Measurements on Zn (P63/mmc, hcp, 295 K) yield an elastic constant C12 of 36.4 GPa.
By experiment, one obtains for Y3Fe5O12 (Ia-3d, garnet, 298 K) an elastic constant C12 of 110.6 GPa.